Measured properties

Researchers measured Pb (film, electrodeposited, 2 g load) and found that its Vickers hardness is 6 kgf/mm².
When SiC (ceramic, commercial sintered SiC, HV0.5) is measured, the Vickers hardness is 2540 kgf/mm².
Researchers measured TiC and found that its Vickers hardness is 3500 kgf/mm².
Researchers measured Ni0.795Fe0.180Mo0.025 (4-79 Permalloy, 4 wt% Mo, 79 wt% Ni, typical value) and found that its Vickers hardness is 120 kgf/mm².
Researchers measured Sn (film, electrodeposited, 2 g load) and found that its Vickers hardness is 9 kgf/mm².
When Ni49Fe29P14B6Si2 (amorphous) is measured, the Vickers hardness is 792 kgf/mm².
When Pb6Sn2FeSb2S14 (potosiite, 100 g load) is measured, the Vickers hardness is 105 kgf/mm².
Researchers measured Ta (polycrystal, HV 0.2, sintered, cross-rolled to 0.25 mm, annealed 1170 °C 35 min) and found that its Vickers hardness is 121 kgf/mm².